compound	refractive index (experimental)
Al2O3 (at 589 nm, corundum, ruby, along c)	1.762
Fe(OH)2 (at 589 nm, in the basal plane)	1.722
CuI (at 589 nm)	2.345
(CaO)3(Al2O3)(H2O)6 (at 589 nm, cubic)	1.605
Rb2Cu(SO4)2(H2O)6 (P21/c, at 589 nm, greatest principal value)	1.5036
NaCa3(UO2)(CO3)3(SO4)F(H2O)10 (at 589 nm, schroeckingerite, along c)	1.489
NH4SCN (at 589 nm, least principal value)	1.533
KAlSi3O8 (at 589 nm, microcline, triclinic, middle principal value)	1.5238
MgBaF4 (at 589 nm, middle principal value)	1.4657
ZnS (P63mc, at 625 nm, wurtzite, in the basal plane)	2.354
InN (P63mc, at 660 nm, wurtzite)	3.12
Hg2Cl2 (at 671 nm, tetragonal, in the basal plane)	1.9553
KHSO4 (Pbca, at 550 nm, mercallite, least principal value)	1.445
Be4Si2O7(OH)2 (at 589 nm, bertrandite)	1.6
MgF2 (film, representative value for 1-8 um)	1.35
SiO2 (at 589 nm, keatite, anisotropic crystal)	1.52